Experiment gives KNa4CaMn4Fe10Al(PO4)12(OH)2 (arrojadite) a monoclinic angle β of 105.8 °.
Experiment gives MgWO4 (powder, huanzalaite) a monoclinic angle β of 90.71 °.